Experiment gives Mg3Si4O10(OH)2 (at 589 nm, talc, average of narrow range, middle principal value) a refractive index of 1.591. Experiments find that Si (at 546 nm) has a refractive index of 4.05. Experiment gives NiSO4(H2O)6 (at 486.1 nm, in the basal plane) a refractive index of 1.5173. Experiment gives GaAs (at 1890 nm, 300 K) a refractive index of 3.346.